Laboratory data

[measured] CdSe (at minimum total pressure, for Se, 973 to 1273 K): activation energy of diffusion = 2.2 eV
[measured] Fe (dilute, paramagnetic range below 911 C, for Si, 1033 to 1184 K): activation energy of diffusion = 2.1696 eV
[measured] Al (lattice diffusion, for Fe): activation energy of diffusion = 2 eV
[measured] LiAlO2 (γ, tritium, neutron-irradiated ceramic, for H): activation energy of diffusion = 0.93 eV
[measured] Ge (for Ge, 702 to 1177 K): activation energy of diffusion = 3.13 eV
[measured] ZrO2 (monoclinic, self-diffusion, pO2 1 atm, for O, 873 to 1273 K): activation energy of diffusion = 1.9644 eV
[measured] Ta (Im-3m, bcc, dilute limit, below 250 K, for H): activation energy of diffusion = 0.042 eV
[measured] Ti0.99Sn0.01 (β, for Sn, 1277 to 1523 K): activation energy of diffusion = 0.66347 eV
[measured] Ni (for H, 473 to 693 K): activation energy of diffusion = 0.415 eV
[measured] PbI2 (for I): activation energy of diffusion = 0.4033 eV
[measured] Si (interstitial solute, for K): activation energy of diffusion = 0.76 eV
[measured] Nb (dilute limit, for D): activation energy of diffusion = 0.127 eV
[measured] Cu (fcc, for Cu): activation energy of diffusion = 2.08 eV
[measured] GaP (for Fe, 1253 to 1453 K): activation energy of diffusion = 2.3 eV
[measured] Ta (above 0 C, dilute H, for H): activation energy of diffusion = 0.14 eV
[measured] TiO2 (P42/mnm, rutile, for O, 980 to 1220 K): activation energy of diffusion = 3.25 eV
[measured] CoO (Fm-3m, NaCl type, attributed to oxygen vacancy mechanism, for O): activation energy of diffusion = 4.1 eV
[measured] Ta (Im-3m, bcc, dilute limit, for D): activation energy of diffusion = 0.153 eV
[measured] FeO (for Fe, 973 to 1258 K): activation energy of diffusion = 1.28 eV
[measured] Ag2Se (α, for Cu): activation energy of diffusion = 0.1275 eV
[measured] CdTe (for Ag, 473 to 753 K): activation energy of diffusion = 0.65 eV
[measured] Si (without oxidation enhancement, for P): activation energy of diffusion = 3.6 eV
[measured] Nb (Im-3m, bcc, dilute limit, below 250 K, for H): activation energy of diffusion = 0.068 eV
[measured] Fe (bcc, for Fe): activation energy of diffusion = 2.5553 eV